Measured properties

Researchers measured KCl (approximate, valence electron collective excitation) and found that its bulk plasmon energy is 14 eV.

Researchers measured C (Fd-3m, diamond, approximate, broad feature) and found that its bulk plasmon energy is 34 eV.

When Ga is measured, the bulk plasmon energy is 13.75 eV.

Researchers measured As (amorphous, film, maximum of Im(-1/eps) from optical data) and found that its bulk plasmon energy is 18 eV.

When GaN (P63mc, wurtzite, lower of two peaks, shifted by Ga 3d and interband transitions) is measured, the bulk plasmon energy is 19.4 eV.

Researchers measured Na (Na metal formed in electron-irradiated NaBr and NaI films) and found that its bulk plasmon energy is 5.7 eV.

Researchers measured SiC (same value given for alpha and beta) and found that its bulk plasmon energy is 22.1 eV.

When Ge (amorphous, film, evaporated at room temperature) is measured, the bulk plasmon energy is 15.5 eV.

Researchers measured Al (plasma radiation peak under electron bombardment, not energy loss) and found that its bulk plasmon energy is 14.9 eV.

When In2O3 (loss from In 3d5/2 line) is measured, the bulk plasmon energy is 18.5 eV.

When C (film, evaporated carbon) is measured, the bulk plasmon energy is 20 eV.

When K (energy where real permittivity is zero) is measured, the bulk plasmon energy is 3.8 eV.

Researchers measured InP and found that its bulk plasmon energy is 14.8 eV.

Researchers measured In (optical, agrees with energy-loss spectrum) and found that its bulk plasmon energy is 11.6 eV.

When SiO2 is measured, the bulk plasmon energy is 23 eV.

When As (crystalline) is measured, the bulk plasmon energy is 18.7 eV.

When Y is measured, the bulk plasmon energy is 12.5 eV.

Researchers measured Na (film, film on quartz substrate) and found that its bulk plasmon energy is 5.4 eV.

Researchers measured Al (film, discrete energy loss in transmission through foil) and found that its bulk plasmon energy is 14.7 eV.

When C (graphite, pi-electron plasmon, small momentum transfer) is measured, the bulk plasmon energy is 7.5 eV.

Researchers measured C (Fd-3m, diamond) and found that its bulk plasmon energy is 33.3 eV.

Researchers measured Sb and found that its bulk plasmon energy is 15.2 eV.

Researchers measured Mg (film) and found that its bulk plasmon energy is 9.7 eV.

When TiTe2 (pi plasmon only, q parallel to c, along c) is measured, the bulk plasmon energy is 5.8 eV.

Researchers measured Al (film, approximate, metallic Al in AlOxNy film) and found that its bulk plasmon energy is 15 eV.

Researchers measured ZnO (P63mc, wurtzite, along c) and found that its bulk plasmon energy is 18.8 eV.

Researchers measured Ag (shifted by interband transitions, not separable from 3.9 eV interband loss) and found that its bulk plasmon energy is 3.75 eV.

When Mg (from optical reflection, not energy loss) is measured, the bulk plasmon energy is 10.5 eV.

Researchers measured Al (spacing of Al 2s loss peaks) and found that its bulk plasmon energy is 15 eV.

Researchers measured Si and found that its bulk plasmon energy is 16.75 eV.

When Bi2Sr2CaCu2O8 (low-energy charge-carrier plasmon, at zero momentum transfer, in the basal plane) is measured, the bulk plasmon energy is 1 eV.

When Mg (averaged over plasmon momenta, slightly above long-wavelength limit) is measured, the bulk plasmon energy is 11 eV.